H2O (ice) | measured | bulk modulus 8.8 GPa
LiCl | measured | bulk modulus 29.8 GPa
Kr (solid, temperature above 0 K) | measured | bulk modulus 3.5 GPa
Pd (fcc) | measured | bulk modulus 195 GPa
TiO2 (P42/mnm, rutile) | measured | bulk modulus 220 GPa
Si (clathrate Si136, uncertainty 5 GPa, 298 K) | measured | bulk modulus 90 GPa
BaSO4 (Pnma, barite) | measured | bulk modulus 53 GPa
Mn3Al2Si3O12 (garnet, adiabatic, Hill average of single-crystal constants, 298 K) | measured | bulk modulus 171.8 GPa
MgO (isothermal, 298 K) | measured | bulk modulus 161 GPa
Si (Fd-3m, diamond) | measured | bulk modulus 98.8 GPa
(Mg0.2Fe0.8)3Al2Si3O12 (Ia-3d, garnet, isothermal, K0' set to 5.45, 298 K) | measured | bulk modulus 173 GPa
Pd80Si20 (amorphous, metallic glass, derived from measured elastic constants, 298 K) | measured | bulk modulus 182 GPa
Si (isothermal) | measured | bulk modulus 96.1 GPa
NaAlSi2O6 (C2/c, jadeite, K' fixed at 4, 300 K) | measured | bulk modulus 129.2 GPa
SrCl2 (Fm-3m, fluorite, adiabatic, 300 K) | measured | bulk modulus 37.88 GPa
Nb0.55Rh0.45 (amorphous) | measured | bulk modulus 204.3 GPa
BeO (ceramic, not fully dense, 2.84 g/cm3) | measured | bulk modulus 185 GPa
Na (isothermal, 160 K) | measured | bulk modulus 6.92 GPa
Nd (polycrystal, 300 K) | measured | bulk modulus 35 GPa
NbC | measured | bulk modulus 300 GPa
Ca(N3)2 | measured | bulk modulus 31 GPa
MgSiO3 (Pnma, orthorhombic perovskite) | measured | bulk modulus 261 GPa
NbO2 (tetragonal, adiabatic, Hill average from single-crystal constants, 296 K) | measured | bulk modulus 235.42 GPa
MnF2 (P42/mnm, rutile) | measured | bulk modulus 89 GPa